Q: What elastic constant C14 has been measured for SiO2 (low-temperature quartz, constant electric field, 298 K)?
A: 18.25 GPa.

Task: give the experimental result for SiO2 (quartz, adiabatic).
Answer: elastic constant C14 17.2 GPa

Q: What elastic constant C14 has been measured for Bi (trigonal, 301 K)?
A: 7.23 GPa.

Task: give the experimental result for AlPO4.
Answer: elastic constant C14 -12.14 GPa

Task: give the experimental result for Hg (trigonal, solid mercury).
Answer: elastic constant C14 4.7 GPa

Q: What elastic constant C14 has been measured for CaCO3 (R-3c, calcite, 298 K)?
A: -20.76 GPa.

Q: What elastic constant C14 has been measured for LiNbO3 (constant electric field)?
A: 8.5 GPa.

Q: What elastic constant C14 has been measured for La3Ga5SiO14 (langasite)?
A: 15 GPa.